Reported measurements

Researchers measured Tl (P63/mmc, hcp, for Ag, along c, 388 to 493 K) and found that its diffusion prefactor D0 is 0.027 cm²/s.
When GaAs (for Ag, 873 to 1273 K) is measured, the diffusion prefactor D0 is 3.9e-11 cm²/s.
Researchers measured Ni (for Ni, 1358 to 1573 K) and found that its diffusion prefactor D0 is 2.59 cm²/s.
Researchers measured Fe0.757Ni0.241Nb0.002 (for Fe, 1273 to 1473 K) and found that its diffusion prefactor D0 is 1260 cm²/s.
Researchers measured Ta (combined data from several sources, for N, 483 to 1673 K) and found that its diffusion prefactor D0 is 0.00521 cm²/s.
When Ti (Im-3m, β, below about 1200 C, for P) is measured, the diffusion prefactor D0 is 0.00362 cm²/s.
When SiO2 (amorphous, film, ion implanted, O2/H2O ambient, diffusion toward surface, for Sb) is measured, the diffusion prefactor D0 is 1.2e-07 cm²/s.
When Ge (electronically intrinsic, for Ge, 702 to 1177 K) is measured, the diffusion prefactor D0 is 25.4 cm²/s.